{"formula": "CoPS (pyrite-type derivative, tetragonal, 298 K)", "source": "measured", "band gap [eV]": 0.4}